{"formula": "Fe2O3 (R-3c, film, hematite, 1s, for O)", "source": "experimental", "core-level binding energy [eV]": 529.3}